Experimental results

Task: give the experimental result for Ag0.636Au0.364 (partial (intrinsic) chemical diffusion coefficient, for Ag, 1213 K).
Answer: diffusion coefficient 7.3e-09 cm²/s

Q: What diffusion coefficient has been measured for Fe (Im-3m, α, zone-refined, for H, 297 K)?
A: 8e-05 cm²/s.